Experimental results

compound	Seebeck coefficient (measured) [μV/K]
Ti3O (400 K)	-3.2
Sb2Te3 (film, 1.4e+19 carriers per cm³, p-type, (00l)-oriented film, in the basal plane, 298 K)	160
Pb (273 K)	-0.995
Tl2GeTe5 (P4/mbm, 2e+19 carriers per cm³, tetragonal, p-type, undoped, 300 K)	270
Sc (300 K)	-19
NbB	-8
Bi0.3Sb1.7Te3 (1.8e+19 carriers per cm³, p-type, matrix without SiC)	188
Be2B	8.8